Laboratory data

Researchers measured BaB2O4 (at 1313 nm, β, d22, absolute value) and found that its second-harmonic coefficient is 1.9 pm/V.